Measurements on Y2(CO3)3(H2O)2 (Cmc21, orthorhombic) yield a density of 3.12 g/cm³. By experiment, one obtains for SrI2 (298 K) a density of 4.4 g/cm³. By experiment, one obtains for P (black, 293 K) a density of 2.7 g/cm³. By experiment, one obtains for Ca5(SiO4)2(SO4) (orthorhombic) a density of 2.95 g/cm³. Measurements on KAlSi2O6 (leucite, printed as specific gravity) yield a density of 2.5 g/cm³. By experiment, one obtains for Ga5Ni8Zn36 (P-43m, cubic) a density of 7.6 g/cm³. By experiment, one obtains for PbCrO4 (P21/c, crocoite, natural crystal) a density of 6.06 g/cm³. By experiment, one obtains for YbB4 (tetragonal, theoretical density) a density of 7.24 g/cm³. By experiment, one obtains for Ca(OH)2 (P-3m1, portlandite, calculated from X-ray cell) a density of 2.241 g/cm³. By experiment, one obtains for Co (α, hcp) a density of 8.7 g/cm³. Measurements on RbI (Fm-3m, powder, NaCl type, 300 K) yield a density of 3.557 g/cm³. Measurements on Fe2O3 (hematite) yield a density of 5.25 g/cm³.